Reported measurements

| formula | quadrupole splitting [mm/s], lab-measured |
|---|---|
| Fe2O3 (R-3c, hematite, hematite component in archaeological furnace lump, possibly impure, for Fe, 298 K) | 0.214 |